Experimental results

Q: What Debye temperature has been measured for Zn (at T about half the Debye temperature, calorimetric)?
A: 240 K.

Q: What Debye temperature has been measured for SmS (black, calorimetric)?
A: 247 K.

Q: What Debye temperature has been measured for Au?
A: 177 K.

Q: What Debye temperature has been measured for Rb (Debye fit near T/theta = 0.3, calorimetric)?
A: 60 K.

Q: What Debye temperature has been measured for NaCl (Fm-3m, NaCl structure, elastic, 298 K)?
A: 322 K.

Task: give the experimental result for ZnTe (F-43m, powder, zinc blende, diffraction, 93 to 298 K).
Answer: Debye temperature 180 K

Task: give the experimental result for Be (fit where Cv is about half the Dulong-Petit value, calorimetric).
Answer: Debye temperature 1000 K

Q: What Debye temperature has been measured for Cu (polycrystal, from room-temperature elastic constants, elastic, 298 K)?
A: 329 K.

Q: What Debye temperature has been measured for CaF2 (Debye fit near T = 0.3 theta, calorimetric)?
A: 470 K.

Task: give the experimental result for Al (from specific heat between 1/3 and 2/3 of theta, calorimetric).
Answer: Debye temperature 410 K

Q: What Debye temperature has been measured for PbTe (anion site, from mean-square displacements, diffraction)?
A: 169.2 K.

Task: give the experimental result for V (elastic).
Answer: Debye temperature 412 K